Laboratory data

NaNO3 by measurement -> heat of fusion 3.84 kcal/mol
KNO3 by measurement -> heat of fusion 2.413 kcal/mol
Ba(OH)2 by measurement -> heat of fusion 3.4 kcal/mol
H4P2O7 by measurement -> heat of fusion 8.3 kcal/mol
N2H4 (solid) by measurement -> heat of fusion 3.025 kcal/mol
COCl2 by measurement -> heat of fusion 1.371 kcal/mol
WOBr4 by measurement -> heat of fusion 14.7 kcal/mol
K2B8O13 by measurement -> heat of fusion 30.1 kcal/mol
KAlSi3O8 (sanidine, at melting point, using literature heat data, 1473 K) by measurement -> heat of fusion 14.7 kcal/mol
YF3 by measurement -> heat of fusion 6.7 kcal/mol
Na2CrO4(H2O)10 by measurement -> heat of fusion 13.4 kcal/mol
ZnSeO3 by measurement -> heat of fusion 11.1 kcal/mol
Bi by measurement -> heat of fusion 2.58 kcal/mol
Cs by measurement -> heat of fusion 0.5 kcal/mol
O2 (solid) by measurement -> heat of fusion 0.096 kcal/mol
IF5 by measurement -> heat of fusion 2.682 kcal/mol